Experimental results

compound, source, density [g/cm³]
Sr2N, measured, 3.5
"Bi (R-3m, specific gravity of mineral)", measured, 9.8
"Ag4Hg2GeSe6 (γ-phase, orthorhombic, calculated from X-ray data)", measured, 7.3
Re7B3, measured, 19
"LaB4 (P4/mbm, UB4 type)", measured, 5.4
Se, measured, 4.7
"Ni3C (R-3c, trigonal)", measured, 8
"Ca3Fe2(SiO4)3 (demantoid (andradite garnet), specific gravity, gem variety)", measured, 3.8
"AgBr (bromyrite, 298 K)", measured, 6.5
"U (α, 298 K)", measured, 19
"Cu3As (I-43d, domeykite (α), cubic)", measured, 7.7
RbMnF3 (perovskite), measured, 4.3
BaWO4 (tetragonal), measured, 6.3
Ni(IO3)2 (298 K), measured, 5
"Ag0.9Pb18SbTe20 (polycrystal, cubic, calculated from lattice parameter)", measured, 8
Sb2O4 (cervantite), measured, 6.6
TaB, measured, 14
W (fiber), measured, 19
Ga2S, measured, 4.2
CsNO3 (273 K), measured, 3.7
"Na3AlF6 (P21/c, cryolite (P2_1/n), 298 K)", measured, 3
HgNH2Cl (293 K), measured, 5.7
"Mo (technically pure, 298 K)", measured, 10
Sr (293 K), measured, 2.5
"Mn3Al2(SiO4)3 (spessartine, natural gem mineral)", measured, 4.2
"Al2O3 (polycrystal, α, 99.9% pure continuous fibre)", measured, 3.9
HgI (given as specific gravity), measured, 7.7
"Rb2Mn3S4 (Ibam, orthorhombic, Cs2Mn3S4 type)", measured, 3.4
"U (β, 973 K)", measured, 18
"CdI2 (α, hexagonal, 303 K)", measured, 5.7
Ni3N, measured, 7.9
AlBr3(H2S) (P-3m1), measured, 2.8